{"formula": "Ca3Al2Si3O12 (grossular)", "source": "measured", "density [g/cm³]": 3.5}
{"formula": "GaAs (853 K)", "source": "measured", "density [g/cm³]": 5.237}
{"formula": "ScF3 (293 K)", "source": "measured", "density [g/cm³]": 2.53}
{"formula": "Li4SiO4 (ceramic, biphasic sample with nominal 80 mol% Li2TiO3)", "source": "measured", "density [g/cm³]": 2.389}
{"formula": "Ca (β, 753 K)", "source": "measured", "density [g/cm³]": 1.52}
{"formula": "HoBr3 (rhombohedral)", "source": "measured", "density [g/cm³]": 4.86}
{"formula": "Pb0.7La0.3Ti0.925O3 (ceramic, cubic perovskite, theoretical density from X-ray cell)", "source": "measured", "density [g/cm³]": 7.551}
{"formula": "MgO (1000 K)", "source": "measured", "density [g/cm³]": 3.486}
{"formula": "ZrSiO4 (zircon, natural zircon sand grains)", "source": "measured", "density [g/cm³]": 4.6}
{"formula": "Mo (cubic)", "source": "measured", "density [g/cm³]": 10.2}
{"formula": "BeO (ceramic, bulk density of ceramic product)", "source": "measured", "density [g/cm³]": 3.03}
{"formula": "Al2O3 (film, wet anodic film)", "source": "measured", "density [g/cm³]": 3.1}
{"formula": "TiGe2 (Fddd, TiSi2 type)", "source": "measured", "density [g/cm³]": 6.69}
{"formula": "MgAl2(PO4)2(OH)2 (lazulite, from specific gravity)", "source": "measured", "density [g/cm³]": 3.09}
{"formula": "Cr23C6 (Fm-3m, Cr23C6 type)", "source": "measured", "density [g/cm³]": 6.97}
{"formula": "MoB (α, tetragonal, theoretical density from lattice)", "source": "measured", "density [g/cm³]": 8.77}
{"formula": "ZnCO3 (smithsonite)", "source": "measured", "density [g/cm³]": 4.4343}
{"formula": "Al3(PO4)2(OH)3(H2O)5 (wavellite)", "source": "measured", "density [g/cm³]": 2.4}
{"formula": "Ca12Al2Si18O51(H2O)18 (tacharanite)", "source": "measured", "density [g/cm³]": 2.345}
{"formula": "NaAlSiO4 (nepheline)", "source": "measured", "density [g/cm³]": 2.61}
{"formula": "Na6Mg2(CrO4)(CO3)4", "source": "measured", "density [g/cm³]": 2.506}
{"formula": "PbWO4 (stolzite, tetragonal)", "source": "measured", "density [g/cm³]": 8.411}
{"formula": "PdCl2 (orthorhombic, 291 K)", "source": "measured", "density [g/cm³]": 4}
{"formula": "Tb2O3", "source": "measured", "density [g/cm³]": 7.81}
{"formula": "AgLa3SnS7 (hexagonal)", "source": "measured", "density [g/cm³]": 5.158}
{"formula": "Cr3B4 (theoretical density)", "source": "measured", "density [g/cm³]": 5.76}
{"formula": "KY(WO4)2 (C2/c)", "source": "measured", "density [g/cm³]": 6.5}
{"formula": "La0.9Tb0.1NbO4 (powder, monoclinic, X-ray density)", "source": "measured", "density [g/cm³]": 5.981}
{"formula": "Ce2(SO4)3 (monoclinic, 298 K)", "source": "measured", "density [g/cm³]": 3.912}
{"formula": "UTi2O6 (C2/m, brannerite)", "source": "measured", "density [g/cm³]": 6.35}
{"formula": "CsGa(H1.5AsO4)2(H2AsO4) (monoclinic, X-ray density)", "source": "measured", "density [g/cm³]": 3.961}
{"formula": "LuH3 (hexagonal)", "source": "measured", "density [g/cm³]": 8.36}